Experimental results

Researchers measured Al (at 281.8 nm) and found that its extinction coefficient is 3.38. Researchers measured Si (at 441.6 nm) and found that its extinction coefficient is 0.17. Researchers measured Se (at 690 nm, along c) and found that its extinction coefficient is 0.0347. Researchers measured Cr (at 12398 nm) and found that its extinction coefficient is 29.76.